As measured, GaN (film, 4e+16 carriers per cm³, n-type, unintentionally doped, HVPE, 74 um thick, Hall, 120 K) is found to have an electron mobility of 2248 cm²/(V s). As measured, BP (300 K) is found to have an electron mobility of 190 cm²/(V s). As measured, Al0.5In0.5P (1e+17 carriers per cm³, n-type, Se-doped, 300 K) is found to have an electron mobility of 400 cm²/(V s). GaAs (1e+17 carriers per cm³, at 1e17 cm-3 doping) was studied experimentally, and its electron mobility equals 4300 cm²/(V s).